Reported measurements

composition	band gap (measured) [eV]
HfSe2 (n-type)	1.1
(Al0.27Ga0.73)0.5In0.5P (direct)	2.1
Ga0.086In0.914As (direct; n-type, n = 1-4e17 cm-3, optical absorption, 300 K)	0.4
CdLa2S4 (I-43d, Th3P4 type)	2.6
InP	1.3
ZnS	3.8
BiCuSeO (P4/nmm, ZrCuSiAs type)	0.8
RuS2 (indirect)	1.3
SiC (P63mc, 6H, 298 K)	3.0
AlP (F-43m, zincblende, indirect)	2.4
InSe (direct, bulk)	1.2
SiC (R3m, 33R, 4.2 K)	3.0
GaSb (300 K)	0.7
Ga0.2In0.8Sb (polycrystal, electrical and optical, 300 K)	0.2
SnO2 (rutile, direct, 300 K)	3.6
CuInSe2 (direct, A transition, electroreflectance, 77 K)	1.0